Ta4AlC3 is a metallic conductor, and has no energy gap.

FeTa3S6 is metallic, so its energy gap is 0 eV.